composition, source, Seebeck coefficient [μV/K]
HoB4, lab-measured, -10
"NbSe3 (metallic state above Peierls transition, 298 K)", lab-measured, -15
"GaSb (3e+19 carriers per cm³, p-type, 300 K)", lab-measured, 173
"Mn1.2V1.8O4 (Fd-3m, spinel, p-type, hole concentration x per formula unit Mn(1+x)V(2-x)O4, 313 to 353 K)", lab-measured, 204
Fe (273 K), lab-measured, 17
W (300 K), lab-measured, 1.44
Cr5Si3, lab-measured, 0.6
"Si (film, 2e+19 carriers per cm³, p-type polysilicon, density is acceptor concentration)", lab-measured, 315